Measured properties

- TaNi3 (TiCu3 type, orthorhombic): unit cell (experimental) a = 5.11 Å
- Na8Si4Te10 (monoclinic): unit cell (experimental) a = 14.073 Å, b = 12.842 Å, c = 14.882 Å
- NiO (NaCl type, defect or distorted structure): unit cell (experimental) a = 4.168 Å
- Sn24P19.3Br6.1I1.9 (clathrate-I): unit cell (experimental) a = 10.844 Å
- AmBr3(H2O)6 (monoclinic hexahydrate): unit cell (experimental) a = 9.955 Å, b = 6.783 Å, c = 8.166 Å
- Tl2Ba2CaCu2O8: unit cell (experimental) a = 3.855 Å
- UO3 (Pm-3m, ReO3 type, unstable form): unit cell (experimental) a = 4.156 Å
- Fe5Si3 (xifengite, hexagonal): unit cell (experimental) a = 6.759 Å, c = 4.72 Å
- PtAl2 (Fm-3m, CaF2 type): unit cell (experimental) a = 5.92 Å
- RbCs2C60 (Fm-3m, fcc, cryolite structure): unit cell (experimental) a = 14.555 Å
- Al9Mn2Si2 (α, cubic 1/1 approximant): unit cell (experimental) a = 12.68 Å
- Ni0.7Zn0.3Fe2O4 (Fd-3m, ceramic, spinel, spinel phase in composite sintered at 1220 C): unit cell (experimental) a = 8.375 Å
- CoSb3: unit cell (experimental) a = 9.037 Å
- BiPO4 (hexagonal): unit cell (experimental) a = 6.97 Å, c = 6.47 Å
- SrHfO3 (perovskite, pseudocubic one-formula cell): unit cell (experimental) a = 4.069 Å
- KClO4 (F-43m, cubic KClO4 type, form stable above 295 C): unit cell (experimental) a = 7.47 Å